Experimental results

| compound | formation enthalpy [kcal/mol], measured |
|---|---|
| USb2 (298.15 K) | -41.5 |
| PbS (precipitated) | -22 |
| CuO (tenorite) | -37.3 |
| Y2(SO4)3(H2O)8 (298 K) | -1512.6 |
| Ba(CN)2(H2O) (298 K) | -120.1 |
| Ni(OH)2 (P-3m1, C6 type, 298 K) | -128.6 |
| CuP2 (298 K) | -21.52 |
| GdI3 (β, 298 K) | -147.6 |
| BeSO4(H2O)4 (298 K) | -571.5 |
| PuC (298 K) | -12 |
| As (amorphous, β, relative to gray alpha As, 298 K) | 1 |
| Li4SiO4 (298 K) | -543.2 |
| Sc2O3 (298 K) | -455.6 |
| Ce3Al (298 K) | -22 |
| KCl (Fm-3m, rock salt) | -104 |
| RbH | -13.5 |